Q: What Curie temperature has been measured for Fe5Sn3 (γ2)?
A: 588 K.

Q: What Curie temperature has been measured for Dy0.4Ho0.6Al2 (in 19 kOe field)?
A: 54 K.

Q: What Curie temperature has been measured for La0.6Eu0.1Sr0.3MnO3 (polycrystal, orthorhombic)?
A: 343 K.

Task: give the experimental result for Y2.42Bi0.58Fe5O12.
Answer: Curie temperature 577 K

Task: give the experimental result for Co20Al3B6 (Fm-3m, Cr23C6 type).
Answer: Curie temperature 406 K

Q: What Curie temperature has been measured for YFe2 (Fd-3m, C15 Laves (MgCu2 type))?
A: 540 K.

Task: give the experimental result for Co0.8Fe2O3.3F0.7 (Fd-3m, spinel).
Answer: Curie temperature 773 K

Task: give the experimental result for La0.667Ca0.333MnO3 (approximate value).
Answer: Curie temperature 270 K

Task: give the experimental result for Er (onset of ferromagnetic c-axis component).
Answer: Curie temperature 20 K

Q: What Curie temperature has been measured for Fe0.89Cr0.11 (Im-3m, ferrite (bcc))?
A: 1010 K.

Q: What Curie temperature has been measured for Er (P63/mmc, to ferrimagnetic coil from antiferromagnetic spin wave)?
A: 20 K.

Q: What Curie temperature has been measured for La0.67Ca0.33MnO3?
A: 257 K.

Q: What Curie temperature has been measured for Fe (monolayer, one monolayer on W(110), Ag covered)?
A: 282 K.

Q: What Curie temperature has been measured for CrTe2 (monolayer, on bilayer graphene)?
A: 200 K.

Q: What Curie temperature has been measured for Y2Fe17?
A: 327 K.

Task: give the experimental result for Ni (fcc, bulk).
Answer: Curie temperature 631 K